Laboratory data

- Ga2O3 (deep acceptor, mainly on octahedral Ga(II) site, for Fe): defect level below the conduction band (measured) 0.8 eV
- Si (first acceptor level, for Au): defect level below the conduction band (measured) 0.54 eV